formula, source, unit cell
"In11Sn5.5S22 (monoclinic, a = 1563.6 pm cell)", lab-measured, "a = 15.636 Å, b = 14.627 Å, c = 3.847 Å"
"Y2GaSbO7 (Fd-3m, pyrochlore)", lab-measured, a = 10.18 Å
"HgYb (Pm-3m, CsCl type, 298 K)", lab-measured, a = 3.735 Å
Mg6Al2(OH)16CO3(H2O)4 (hydrotalcite), lab-measured, "a = 3.07 Å, c = 23.23 Å"
NH4La(SO4)2(H2O)4, lab-measured, "a = 6.719 Å, b = 19.073 Å, c = 8.843 Å"
"Nd3Co3Ni10B2 (P6/mmm, 100 K)", lab-measured, "a = 5.005 Å, c = 10.867 Å"
"Zr0.80Y0.20O1.90 (P42/nmc, tetragonal, along a, 298 K)", lab-measured, a = 3.63 Å
Pb16Sb18S43 (playfairite), lab-measured, "a = 45.4 Å, b = 8.29 Å, c = 21.3 Å"
"Ru0.4W0.6 (P42/mnm, D8b)", lab-measured, "a = 9.57 Å, c = 4.96 Å"
"Zn0.6Ge0.4Mn2O4 (spinel, solid solution at the cubic-tetragonal composition boundary, 298 K)", lab-measured, a = 8.5 Å
"Y5Os4Ge10 (P4/mbm, Sc5Co4Si10 type)", lab-measured, "a = 13.006 Å, c = 4.297 Å"
"Hg3S2Cl2 (β, indexed as primitive cubic)", lab-measured, a = 17.943 Å
"LaRhO3 (orthorhombic perovskite, 298 K)", lab-measured, "a = 5.524 Å, b = 5.679 Å, c = 7.9 Å"
"KCd4Ga5Se12 (hexagonal axes, rhombohedral)", lab-measured, "a = 14.351 Å, c = 9.744 Å"
"VBr2 (P-3m1, CdI2 type)", lab-measured, "a = 3.768 Å, c = 6.18 Å"
"P4S7 (β, orthorhombic)", lab-measured, "a = 8.14 Å, b = 11.43 Å, c = 11.39 Å"
LiAlGe (cubic), lab-measured, a = 5.98 Å
Na5Fe3F14 (high-temperature phase), lab-measured, "a = 7.34 Å, c = 10.38 Å"
LiGeTe2 (triclinic), lab-measured, "a = 7.255 Å, b = 9.132 Å, c = 11.34 Å"
"InSBr (R-3m, CdCl2 type)", lab-measured, "a = 3.82 Å, c = 18.59 Å"
"Ca0.925Th0.075F2.15 (Fm-3m, powder, fluorite-related)", lab-measured, a = 5.521 Å
BaTbO3 (cubic perovskite), lab-measured, a = 4.285 Å
Cu2MnAl, lab-measured, a = 5.9 Å
AgF (fcc), lab-measured, a = 4.936 Å
NaSmGeSe4 (triclinic), lab-measured, "a = 6.897 Å, b = 9.919 Å, c = 11.183 Å"
"Na6K2(Al6Si6O24)(SO4)(H2O)2 (pitiglianoite, hexagonal supercell)", lab-measured, c = 5.268 Å
"CaCu2.3Mn4.7O12 (Im-3, powder, perovskite-related, cubic Im3, nominally CaCu3Mn4O12, composition from neutron refinement)", lab-measured, a = 7.241 Å
"Na2ZrF6 (β, tetragonal)", lab-measured, a = 13.85 Å
"Sn (I41/amd, β-Sn (white tin, tetragonal))", lab-measured, "a = 5.821 Å, c = 3.182 Å"
Ca1.54Mn1.46Fe(PO4)3 (alluaudite type), lab-measured, "a = 12.349 Å, b = 12.657 Å, c = 6.465 Å"
Al13Co4 (orthorhombic variant of Al13Os4 type), lab-measured, "a = 15.31 Å, b = 12.35 Å, c = 7.56 Å"
Ca2MgSi2O7 (melilite), lab-measured, "a = 7.843 Å, c = 5.01 Å"